Reported measurements

compound	density (experimental) [g/cm³]
MnB2 (P6/mmm, hexagonal)	5.3
ThP (cubic)	8.81
Re (initial density of shock-compression samples)	21.02
Ca3N2 (given as specific gravity)	2.63
Ni (99.5% pure)	8.85
Cu3Al4(PO4)3(OH)9(H2O)4 (zapatalite, tetragonal)	3.016
PbO (293 K)	9.5
C (hexagonal, 293 K)	2.26
Na3Fe(SO4)3(H2O)3	2.5
PbSnS2 (Pnma, teallite, GeS type, 298 K)	6.501
Fe2TiO4	4.78
CdO (Fm-3m, NaCl type)	8